Values from experiment

Co (hexagonal, K1, 298 K) by measurement -> magnetic anisotropy constant 0.4 MJ/m³
Mn0.96Co0.04Fe2O4 (Fd-3m, spinel, K1, 290 K) by measurement -> magnetic anisotropy constant -0.0007 MJ/m³
BaFe12O19 (P63/mmc, film, M-type hexaferrite (magnetoplumbite), K1, in-plane c-axis film on sapphire) by measurement -> magnetic anisotropy constant 0.24 MJ/m³
Fe3O4 (300 K) by measurement -> magnetic anisotropy constant -0.012 MJ/m³
Fe3O4 (magnetite, 298 K) by measurement -> magnetic anisotropy constant -0.013 MJ/m³
BaAl0.4Fe11.6O19 (P63/mmc, M structure (magnetoplumbite), K1, 298 K) by measurement -> magnetic anisotropy constant 0.29 MJ/m³
Co0.73Fe2.27O4 by measurement -> magnetic anisotropy constant 0.43 MJ/m³
GdCo2Fe2B (K1, 4.2 K) by measurement -> magnetic anisotropy constant -0.17 MJ/m³
Fe0.926Si0.074 (K1, 3.85 percent Si taken as weight percent) by measurement -> magnetic anisotropy constant 0.028 MJ/m³
Mn0.20Ni0.40Fe2.40O4 (295 K) by measurement -> magnetic anisotropy constant -0.0045 MJ/m³
Fe3Al (Fm-3m, D03, ordered, 300 K) by measurement -> magnetic anisotropy constant -0.008 MJ/m³
Fe3O4 (magnetite, K1, 298 K) by measurement -> magnetic anisotropy constant -0.012 MJ/m³
Fe0.5Ni0.5 (fcc, K1; nominal composition, 573 K) by measurement -> magnetic anisotropy constant 0.0018 MJ/m³
Sr2FeMoO6 (298 K) by measurement -> magnetic anisotropy constant 0.028 MJ/m³
Fe3O4 (cubic, K1, 298 K) by measurement -> magnetic anisotropy constant -0.011 MJ/m³
Ni (473 K) by measurement -> magnetic anisotropy constant 0.0005 MJ/m³
Fe2O3 (α, canted antiferromagnet) by measurement -> magnetic anisotropy constant -0.007 MJ/m³
Fe (Im-3m, bcc, first-order cubic constant, labelled K4, 298 K) by measurement -> magnetic anisotropy constant 0.048 MJ/m³
Ni0.802Fe0.168W0.031 (W-Permalloy, converted from wt.%) by measurement -> magnetic anisotropy constant 3e-05 MJ/m³
SrFe12O19 (P63/mmc, magnetoplumbite, uniaxial Ku) by measurement -> magnetic anisotropy constant 0.35 MJ/m³
NiFe2O4 (Fd-3m, inverse spinel, K1, approximate, 293 K) by measurement -> magnetic anisotropy constant -0.0068 MJ/m³
BaFe17CoO27 (K1, hexagonal ferrite, 298 K) by measurement -> magnetic anisotropy constant 0.02 MJ/m³
Fe2O3 (powder, γ, K1, typical recording particles) by measurement -> magnetic anisotropy constant -0.0046 MJ/m³
Fe0.50Co0.10Ni0.40 (Fm-3m, fcc, K1; alloy percentages not stated as at.% or wt.%, 473 K) by measurement -> magnetic anisotropy constant 0.0019 MJ/m³